Reported measurements

- La1.85Sr0.15CuO4 (polycrystal, no preferred orientation, 293 K): linear thermal expansion coefficient (experimental) 12 10⁻⁶/K
- Mg2SiO4 (forsterite, 293 to 373 K): linear thermal expansion coefficient (experimental) 8.5 10⁻⁶/K
- Pu (α, 298 K): linear thermal expansion coefficient (experimental) 57 10⁻⁶/K
- Se (293 K): linear thermal expansion coefficient (experimental) 44 10⁻⁶/K
- Gd3Sc2Ga3O12 (Nd,Cr-codoped laser crystal): linear thermal expansion coefficient (experimental) 7.4 10⁻⁶/K
- W (recommended value, 100 K): linear thermal expansion coefficient (experimental) 2.6 10⁻⁶/K
- LaGaO3 (orthorhombic): linear thermal expansion coefficient (experimental) 11 10⁻⁶/K
- WC (hexagonal): linear thermal expansion coefficient (experimental) 4.3 10⁻⁶/K
- Ta (Im-3m, bcc, 293 to 1773 K): linear thermal expansion coefficient (experimental) 8 10⁻⁶/K
- Lu2O3 (Ia-3, C-type rare earth, approximate common value for several sesquioxides, 298 to 933 K): linear thermal expansion coefficient (experimental) 8.1 10⁻⁶/K
- UGaRu (P-62m, Fe2P type, high-temperature region, along a): linear thermal expansion coefficient (experimental) 11 10⁻⁶/K
- Si3N4 (α, 298 to 1273 K): linear thermal expansion coefficient (experimental) 2.9 10⁻⁶/K
- Al2O3 (ceramic, 99.6% Al2O3 substrate, 298 to 1073 K): linear thermal expansion coefficient (experimental) 8 10⁻⁶/K
- Al2O3 (sapphire, (01-12) oriented substrate, 293 to 1273 K): linear thermal expansion coefficient (experimental) 9.2 10⁻⁶/K
- UO2 (Fm-3m, fluorite, 298 to 1273 K): linear thermal expansion coefficient (experimental) 9.9 10⁻⁶/K
- Al2O3 (ceramic, sintered): linear thermal expansion coefficient (experimental) 7.1 10⁻⁶/K
- Au0.198Pt0.802 (composition converted from wt%, 373 K): linear thermal expansion coefficient (experimental) 8.1 10⁻⁶/K
- Ca (Fm-3m, FCC, 298 K): linear thermal expansion coefficient (experimental) 23 10⁻⁶/K
- GdBaCoFeO5 (P4/mmm, ceramic, in air, mean over linear region between room temperature and 900 C, oxygen content nominal): linear thermal expansion coefficient (experimental) 17 10⁻⁶/K
- Cu2GeSe3 (300 K): linear thermal expansion coefficient (experimental) 8.4 10⁻⁶/K
- SiO2 (β2 tridymite, mean from 25 C, spans phase transitions, 298 to 773 K): linear thermal expansion coefficient (experimental) 19 10⁻⁶/K
- TiB2 (along a): linear thermal expansion coefficient (experimental) 6.4 10⁻⁶/K
- Pt (Fm-3m, fcc, 298 to 1773 K): linear thermal expansion coefficient (experimental) 11 10⁻⁶/K
- Al2O3 (ceramic, 99.5% Al2O3, 298 to 773 K): linear thermal expansion coefficient (experimental) 7.5 10⁻⁶/K
- Al2O3 (ceramic, 293 to 1273 K): linear thermal expansion coefficient (experimental) 7.8 10⁻⁶/K
- USi2 (P6/mmm, β, AlB2 type, along c): linear thermal expansion coefficient (experimental) -25 10⁻⁶/K
- Co (in the basal plane): linear thermal expansion coefficient (experimental) 11 10⁻⁶/K
- Sr0.75Y0.25Co0.5Mn0.5O3 (oxygen content 3-delta, 473 to 873 K): linear thermal expansion coefficient (experimental) 13 10⁻⁶/K
- B4C: linear thermal expansion coefficient (experimental) 5.7 10⁻⁶/K
- Cu (99.99% Cu, 293 K): linear thermal expansion coefficient (experimental) 17 10⁻⁶/K
- Al2O3 (along c, 273 to 1600 K): linear thermal expansion coefficient (experimental) 9 10⁻⁶/K
- NbC0.45 (hexagonal, 298 to 1273 K): linear thermal expansion coefficient (experimental) 8.2 10⁻⁶/K